Measured properties

Q: What unit cell has been measured for EuMnO3 (GdFeO3 type, Pbnm setting)?
A: a = 5.344 Å, b = 5.836 Å, c = 7.462 Å.

Q: What unit cell has been measured for FeIn2S3.5Se0.5 (Fd-3m, spinel, 298 K)?
A: a = 10.67 Å.

Q: What unit cell has been measured for InN (P63mc, film, wurtzite, N-polar c-plane film on sapphire, in-plane strain +2.26e-4)?
A: a = 3.538 Å, c = 5.704 Å.

Task: give the experimental result for ZrSiO4 (I41/amd, zircon, natural lunar, pink).
Answer: unit cell c = 6.003 Å

Task: give the experimental result for LiB(OH)4 (120 K).
Answer: unit cell a = 7.936 Å, b = 8.522 Å, c = 9.176 Å

Q: What unit cell has been measured for Sm3Fe24.0Cr5.0H4.2 (powder)?
A: a = 10.658 Å, b = 8.582 Å, c = 9.721 Å.

Task: give the experimental result for La3Ga5SiO14 (P321, Ca3Ga2Ge4O14 type).
Answer: unit cell a = 8.167 Å, c = 5.096 Å

Task: give the experimental result for Ba3MgTa2O9 (P-3m1, 1:2 ordered hexagonal perovskite).
Answer: unit cell a = 5.774 Å, c = 7.094 Å

Task: give the experimental result for Na2AmO3 (powder, Li2SnO3 type, monoclinic).
Answer: unit cell a = 5.92 Å, b = 10.26 Å, c = 11.23 Å

Task: give the experimental result for Na0.776K0.024Ba0.2Nb0.72Sb0.08Ti0.2O3 (ceramic, cubic, 298 K).
Answer: unit cell a = 3.939 Å

Task: give the experimental result for TiN (fcc, 1773 K).
Answer: unit cell a = 4.306 Å

Q: What unit cell has been measured for CePd0.2Ga3.8 (I4/mmm, BaAl4 type)?
A: a = 4.343 Å, c = 10.223 Å.

Q: What unit cell has been measured for Na4P2O7(H2O)10 (monoclinic)?
A: a = 16.81 Å, b = 6.97 Å.

Q: What unit cell has been measured for Bi2Sr2Ca2Cu3O10?
A: a = 5.39 Å, b = 5.39 Å, c = 37.1 Å.

Q: What unit cell has been measured for Sb2MnBa (I4/mmm, D023)?
A: a = 4.53 Å, c = 24.34 Å.

Q: What unit cell has been measured for AmBr3 (PuBr3 type)?
A: a = 12.6 Å, c = 9.12 Å.

Task: give the experimental result for KCrF3 (tetragonal distorted perovskite).
Answer: unit cell a = 6.03 Å, c = 8.02 Å

Task: give the experimental result for WO3 (monoclinic).
Answer: unit cell c = 7.689 Å

Task: give the experimental result for Yb2Sn2O7 (Fd-3m, pyrochlore).
Answer: unit cell a = 10.304 Å

Q: What unit cell has been measured for Nd0.6Ca0.4Ba1.6Sr0.4Cu3O6.06 (polycrystal, tetragonal RE-123 structure)?
A: a = 3.882 Å, c = 11.775 Å.

Q: What unit cell has been measured for HfN (cubic)?
A: a = 4.54 Å.

Task: give the experimental result for Yb (Fm-3m, fcc, 293 K).
Answer: unit cell a = 5.492 Å

Q: What unit cell has been measured for Mg3Si4O10(OH)2 (talc)?
A: b = 9.17 Å.

Task: give the experimental result for Hg3In2Te6 (tetragonal).
Answer: unit cell a = 10.24 Å, c = 29.5 Å

Task: give the experimental result for CsCr(SO4)2(H2O)12 (Pa-3, alum).
Answer: unit cell a = 12.38 Å

Q: What unit cell has been measured for KAlSi3O8 (powder, adularia, potassium-exchanged natural feldspar)?
A: a = 8.597 Å, b = 12.994 Å, c = 7.191 Å.

Q: What unit cell has been measured for DyCdIn (P63/mmc, CaIn2 type)?
A: a = 4.819 Å, c = 7.318 Å.

Task: give the experimental result for Pb3Pr(PO4)3 (I-43d, powder, eulytite).
Answer: unit cell a = 10.328 Å

Task: give the experimental result for MoNCl3 (powder).
Answer: unit cell a = 9.14 Å, b = 7.67 Å, c = 8.15 Å

Task: give the experimental result for CaFeF5 (orthorhombic).
Answer: unit cell a = 20.57 Å, b = 10.08 Å, c = 7.58 Å

Task: give the experimental result for Al1.78Si0.11O2.89 (mullite, 89 mol% Al2O3 mullite).
Answer: unit cell a = 7.739 Å, c = 2.918 Å

Q: What unit cell has been measured for Tb3Fe27.0Cr2.0 (powder)?
A: a = 10.559 Å, b = 8.494 Å, c = 9.666 Å.